Measured properties

Measurements on Zn (along c, 293 K) yield a transverse speed of sound of 2.31 km/s. Measurements on Fe2.31Mg0.36Ca0.24Mn0.12Al2Si3O12 (Ia-3d, garnet, displacement [010], along [100]) yield a transverse speed of sound of 4.55 km/s. By experiment, one obtains for GdAlO3 (perovskite, isotropic aggregate value) a transverse speed of sound of 4.02 km/s. Measurements on MgAl2O4 (spinel, mean value for mineral) yield a transverse speed of sound of 5.68 km/s.